Laboratory data

In the laboratory, KI (film, 298 K) shows a zone-centre TO phonon of 102 cm⁻¹.
In the laboratory, AlN (wurtzite, E1, extrapolated to 0 K, 0 K) shows a zone-centre TO phonon of 671.6 cm⁻¹.
In the laboratory, PbSe (Fm-3m, NaCl type, 300 K) shows a zone-centre TO phonon of 44 cm⁻¹.
In the laboratory, CdS (P63mc, wurtzite, E1) shows a zone-centre TO phonon of 235 cm⁻¹.
In the laboratory, In0.53Ga0.47As (F-43m, polycrystal, zincblende, GaAs-type mode, 298 K) shows a zone-centre TO phonon of 257 cm⁻¹.
In the laboratory, GaN (P63mc, wurtzite, E1, 298 K) shows a zone-centre TO phonon of 561 cm⁻¹.
In the laboratory, FeO (Fm-3m, cubic, Fe1-xO, 298 K) shows a zone-centre TO phonon of 337.7 cm⁻¹.
According to lab measurements, ZnO (powder, wurtzite, A1, 298 K) has a zone-centre TO phonon of 381 cm⁻¹.
According to lab measurements, Sn (α, 300 K) has a zone-centre TO phonon of 197 cm⁻¹.
In the laboratory, LiF (main mode of two-oscillator fit, 1060 K) shows a zone-centre TO phonon of 271 cm⁻¹.
In the laboratory, SiC (P63mc, wurtzite, A1) shows a zone-centre TO phonon of 786 cm⁻¹.
In the laboratory, RbI (Fm-3m, film, NaCl structure, 90 K) shows a zone-centre TO phonon of 80.4 cm⁻¹.